Q: What longitudinal speed of sound has been measured for Ag3AsS3 (R3c, proustite, along c)?
A: 2.55 km/s.

Q: What longitudinal speed of sound has been measured for CaGeO3 (garnet)?
A: 6.97 km/s.

Q: What longitudinal speed of sound has been measured for BaSO4 (barite, isotropic polycrystalline average)?
A: 4.49 km/s.

Q: What longitudinal speed of sound has been measured for CaF2 (fluorite, along [111], 293 K)?
A: 6.5 km/s.

Q: What longitudinal speed of sound has been measured for Mg2.16Fe0.51Ca0.33Al2Si3O12 (Ia-3d, polycrystal, garnet, Hill average from single-crystal data)?
A: 8.55 km/s.

Q: What longitudinal speed of sound has been measured for CdS (low temperature)?
A: 4.25 km/s.

Q: What longitudinal speed of sound has been measured for LiNbO3 (along [100])?
A: 6.55 km/s.

Q: What longitudinal speed of sound has been measured for Mo (along [110], 293 K)?
A: 6.48 km/s.

Q: What longitudinal speed of sound has been measured for B?
A: 13.9 km/s.

Task: give the experimental result for GaAs (zincblende, along [100], 300 K).
Answer: longitudinal speed of sound 4.73 km/s

Task: give the experimental result for KI (Fm-3m, polycrystal, NaCl structure, derived from elastic constants and density, VRH average).
Answer: longitudinal speed of sound 2.496 km/s

Q: What longitudinal speed of sound has been measured for Ni (isotropic average from elastic moduli, 298 K)?
A: 5.83 km/s.